Laboratory data

By experiment, one obtains for Mo0.6Re0.395 (Mo content uncertain by 0.05) a superconducting temperature of 10.6 K. Measurements on Re0.7W0.3 (P42/mnm, sigma) yield a superconducting temperature of 4.9 K. By experiment, one obtains for YbBa2Cu3O7 (Yb-123, highest reported, optimized doping, nominal oxygen content) a superconducting temperature of 89 K. Measurements on TlSr2Y0.5Ca0.5Cu2O7 (polycrystal, Tl1212, tetragonal, as-sintered, optimally doped, nominal oxygen content) yield a superconducting temperature of 79 K.